Reported measurements

formula	refractive index (experimental)
SiO2 (P222, at 589 nm, tridymite (low, orthorhombic), greatest principal value)	1.473
CaCO3 (R-3c, at 589 nm, calcite, typical value, along c)	1.486
PbMoO4	2.3
LiNbO3 (at 1300 nm, trigonal, congruent melt, in the basal plane)	2.22
Fe2SiO4 (at 589 nm, fayalite, least principal value)	1.827
S (at 589 nm, sulfur (biaxial mineral), greatest principal value)	2.245
KLaSiO4 (at 589 nm, least principal value)	1.84
SiC (at 2500 nm, α-II, in the basal plane)	2.556
CaAl2Si6O16(H2O)5 (P21, at 589 nm, goosecreekite, middle principal value)	1.498
LiOH(H2O) (at 589 nm, monoclinic, least principal value, 298 K)	1.46
CaF2 (at 9000 nm)	1.3269
AlSb (F-43m, zincblende, at band-gap photon energy, 298 K)	3.4
Cu2(OH)3Cl (Pnma, atacamite, green light, Y parallel to a, middle principal value)	1.861
MgAsO3(OH)(H2O)7 (C2/c, at 589 nm, rösslerite, monoclinic, least principal value)	1.488
NH4Cl (at 431 nm, solid)	1.6613
Na3Ca2(CO3)3F (at 589 nm, middle principal value)	1.562
CuSO4(H2O)5 (at 589 nm, chalcanthite, greatest principal value)	1.546
LaF3 (film, at 1000 nm)	1.57
Cs2ZnCl4 (at 589 nm, least principal value)	1.589
BeF2 (amorphous, at 589 nm)	1.275
MgO (at 4000 nm, Irtran-5 optical material, 298 K)	1.67
KH2PO4 (at 577 nm, tetragonal, along c, 223 K)	1.4709
FeSO4(H2O)7 (P21/c, at 589 nm, melanterite, greatest principal value)	1.486
CuCl2(H2O)2 (at 589 nm, eriochalcite)	1.644